Laboratory data

formula	pressure slope of the gap (experimental) [meV/GPa]
GaN (P63mc, wurtzite, linear coefficient at zero pressure)	42